Experiments find that Ni (polycrystal, commercial purity, 298 K) has a linear thermal expansion coefficient of 11.9 10⁻⁶/K.
Experiment gives BeO (ceramic, ceramic of density 2.80 g/cm3, 298 to 573 K) a linear thermal expansion coefficient of 6.8 10⁻⁶/K.
Experiments find that Sc (500 K) has a linear thermal expansion coefficient of 10.7 10⁻⁶/K.
Experiments find that Te (polycrystal, trigonal, 293 K) has a linear thermal expansion coefficient of 16.8 10⁻⁶/K.
Experiment gives W (273 to 673 K) a linear thermal expansion coefficient of 4.8 10⁻⁶/K.
Experiment gives Pd (fcc, 293 to 373 K) a linear thermal expansion coefficient of 11.1 10⁻⁶/K.
Experiment gives Ce2S3 (in the basal plane, 300 K) a linear thermal expansion coefficient of 10.5 10⁻⁶/K.
Experiment gives MoSi2 (ceramic, mean up to the upper temperature) a linear thermal expansion coefficient of 7.8 10⁻⁶/K.
Experiment gives Al2O3 (hexagonal, along a) a linear thermal expansion coefficient of 4.2 10⁻⁶/K.
Experiment gives CoF2 (P42/mnm, rutile, in the basal plane, 298 K) a linear thermal expansion coefficient of 10.3 10⁻⁶/K.
Experiments find that Cs0.89Fe3(Si3.08Fe0.90Al0.02)O10(OH)2 (C2/m, Cs-tetra-ferri-annite, mean from room temperature, along a*) has a linear thermal expansion coefficient of 0.7 10⁻⁶/K.
Experiments find that KCl (sylvite, 273 K) has a linear thermal expansion coefficient of 35.97 10⁻⁶/K.